The bandgap is 0 eV for SrFe4Sb12 and 2.44 eV for SrCrO4.